Reported measurements

- Na0.3TiS2 (R-3m): unit cell (lab-measured) a = 3.41 Å, c = 38.2 Å
- ZnO (P63mc, film, wurtzite, undoped, on sapphire): unit cell (lab-measured) c = 5.19 Å
- Na8B18Se18 (298 K): unit cell (lab-measured) a = 10.99 Å, b = 16.28 Å, c = 11.49 Å
- CaAl4Si2O10(OH)2 (margarite, 2M mica, monoclinic): unit cell (lab-measured) a = 5.13 Å
- LaSi2 (GdSi2 type, along c): unit cell (lab-measured) c = 14.04 Å
- Na8Al6Si6O24(SO4)(H2O) (nosean): unit cell (lab-measured) a = 9.1 Å
- SrZn (FeB type): unit cell (lab-measured) a = 8.72 Å, b = 4.61 Å, c = 6.42 Å
- Au2BaSnS4: unit cell (lab-measured) a = 6.64 Å, b = 11.06 Å, c = 10.97 Å
- Cu2GeTe3 (cubic): unit cell (lab-measured) a = 5.95 Å
- CoTa2O6 (P42/mnm, trirutile): unit cell (lab-measured) a = 4.74 Å, c = 9.17 Å
- PrCd (Pm-3m, B2 (CsCl type)): unit cell (lab-measured) a = 3.82 Å
- LuCo4Ge2 (P42/mnm, ZrFe4Si2 type): unit cell (lab-measured) a = 7.2 Å, c = 3.73 Å
- PrSi2 (GdSi2 type, along c): unit cell (lab-measured) c = 13.76 Å
- Ga1.75In0.25Se3 (F-43m, sphalerite): unit cell (lab-measured) a = 5.46 Å
- Sn2.20Mo15S19 (hexagonal): unit cell (lab-measured) a = 9.34 Å, c = 18.7 Å
- CdIn2O4 (Fd-3m, spinel): unit cell (lab-measured) a = 9.12 Å
- KF (Fm-3m, rock salt): unit cell (lab-measured) a = 5.36 Å
- BaY2NiO5: unit cell (lab-measured) a = 3.77 Å, b = 5.78 Å, c = 11.36 Å
- Sm1.30Sr1.70Cu2O5.65 (orthorhombic): unit cell (lab-measured) a = 3.75 Å, b = 11.42 Å, c = 20.07 Å
- Rb2Ti(VO2)3(PO4)3 (P6cc): unit cell (lab-measured) a = 13.6 Å, c = 9.39 Å
- NiS (millerite, rhombohedral): unit cell (lab-measured) a = 9.62 Å, c = 3.15 Å
- Ba(Ho0.5Ta0.5)O3 (Fm-3m, (NH4)3FeF6 type ordered perovskite): unit cell (lab-measured) a = 8.44 Å
- Pb0.5Th0.5VO4 (I41/amd, zircon): unit cell (lab-measured) a = 7.42 Å, c = 6.58 Å
- Rb0.33ZrS2 (powder): unit cell (lab-measured) a = 3.64 Å, c = 48.85 Å
- LiGaO2 (orthorhombic): unit cell (lab-measured) a = 5.4 Å, b = 6.37 Å
- Cl2 (orthorhombic): unit cell (lab-measured) a = 6.24 Å
- C (Fd-3m, film, diamond, CVD film): unit cell (lab-measured) a = 3.57 Å
- Bi2K (Fd-3m, C15 (Cu2Mg type)): unit cell (lab-measured) a = 9.5 Å
- NH4NO3 (II (tetragonal), phase stable 84 to 123 C): unit cell (lab-measured) a = 5.75 Å
- CaTiO3 (perovskite, orthorhombic, Pbnm setting, 298 K): unit cell (lab-measured) a = 5.38 Å, b = 5.44 Å, c = 7.64 Å
- (MnCl)LaNb2O7 (powder, tetragonal, 298 K): unit cell (lab-measured) a = 3.9 Å, c = 12.04 Å
- Cs4Sn4Se10(H2O)3.2 (triclinic): unit cell (lab-measured) a = 7.24 Å, b = 9.47 Å, c = 11.23 Å